Measurements on TiO2 (Sn4+ substituting Ti4+, for Sn) yield a defect level below the conduction band of 0.4 eV.

By experiment, one obtains for Si (interstitial B, single donor (0/+), negative-U, for B) a defect level below the conduction band of 0.12 eV.

By experiment, one obtains for Ge (donor, for Sb, 300 K) a defect level below the conduction band of 0.0097 eV.

By experiment, one obtains for Si (acceptor, charge transition -/0, for divacancy) a defect level below the conduction band of 0.42 eV.

By experiment, one obtains for CdTe (donor, listed as Cd_i+, for Cd interstitial) a defect level below the conduction band of 0.02 eV.

By experiment, one obtains for Si (approximate, for vacancy-antimony pair) a defect level below the conduction band of 0.4 eV.

Measurements on Si (n-type, P-doped Czochralski, after rapid thermal processing, for divacancy) yield a defect level below the conduction band of 0.4 eV.

Measurements on Si (thermal-neutron-irradiated, hydrogen-grown float-zone, annealed at 250 C; attributed assignment, for vacancy-hydrogen-oxygen complex) yield a defect level below the conduction band of 0.35 eV.

Measurements on Si (donor, for P) yield a defect level below the conduction band of 0.044 eV.

Measurements on Si (double acceptor, Zn 2-/1- level, optical threshold, for Zn, 80 K) yield a defect level below the conduction band of 0.52 eV.

Measurements on Si (interstitial, E1 level, for V) yield a defect level below the conduction band of 0.2 eV.

Measurements on GaP (F-43m, donor, for Ge) yield a defect level below the conduction band of 0.2 eV.

By experiment, one obtains for Si (quenched, float zone, for Pt) a defect level below the conduction band of 0.22 eV.

Measurements on Ge (deep level of multiply occupiable impurity, for Au) yield a defect level below the conduction band of 0.2 eV.

Measurements on Si (acceptor, E(230 K) DLTS level, for divacancy) yield a defect level below the conduction band of 0.43 eV.

Measurements on Si (double donor, singly ionized state, isolated substitutional, for Se) yield a defect level below the conduction band of 0.59 eV.